Measured properties

| composition | effective paramagnetic moment [μB], experimental |
|---|---|
| GdC2 (for Gd, 293 K) | 7.59 |
| NiRh2O4 (for Ni, 380 to 900 K) | 4.08 |
| Dy2O2SO4 (powder, Curie-Weiss fit below 40 K, for Dy) | 7.3 |
| CeC2 (for Ce, 70 to 400 K) | 2.19 |
| CsO2 (III, per O2- ion, Curie-Weiss fit, for O) | 2 |
| CeCoGe3 (I4mm, BaNiSn3 type, for Ce) | 2.54 |
| GdFe4As12 (Im-3, polycrystal, filled skutterudite, fit above 150 K, for Gd) | 8.09 |
| Er (polycrystal, for Er) | 9.91 |
| Ge0.9Mn0.1Te (for Mn) | 5.2 |
| EuLu2S4 (Pnma, CaFe2O4 type, for Eu) | 7.4 |
| Co (paramagnetic state above Curie point, for Co) | 3.13 |
| ErFe2Al10 (Curie behaviour above 50 K, for Er) | 9.5 |